Laboratory data

Experiments find that Mg0.5Mn2.5O4 has a Curie temperature of 20 K.

Experiments find that Dy0.2Er0.8Al2 (in a field of 19 kOe) has a Curie temperature of 31 K.

Experiment gives Sm2Fe17N2.3 a Curie temperature of 743 K.

Experiment gives FeCr2S4 (Fd-3m, spinel) a Curie temperature of 170 K.

Experiments find that Fe2O3 (γ, approximate) has a Curie temperature of 900 K.

Experiment gives Fe80B20 (amorphous) a Curie temperature of 650 K.

Experiment gives Gd0.245La0.255Sr0.5CoO3 (rhombohedral perovskite) a Curie temperature of 217 K.

Experiment gives LaNi4Fe (P6/mmm, onset of magnetic order) a Curie temperature of 190 K.

Experiment gives FeCr2O4 (chromite) a Curie temperature of 88 K.

Experiment gives La0.835Na0.165MnO3 (perovskite) a Curie temperature of 342 K.

Experiment gives BaFe12O19 (P63/mmc, M structure (magnetoplumbite)) a Curie temperature of 725 K.

Experiment gives Sr0.9Nd0.1Fe10Al2O19 (P63/mmc, M-type hexaferrite) a Curie temperature of 615 K.